Values from experiment

compound, source, standard entropy [J/(mol K)]
"Cu5FeS4 (bornite, 298.15 K)", experimental, 398
BiOCl (298 K), experimental, 102
K2CO3 (298 K), experimental, 156
BaSO4 (298 K), experimental, 132
"SiO2 (amorphous, glass, 298 K)", experimental, 47
"Ta (Im-3m, bcc, 298 K)", experimental, 41
NaBH4 (cubic), experimental, 101
Ag7TlSe4 (298 K), experimental, 653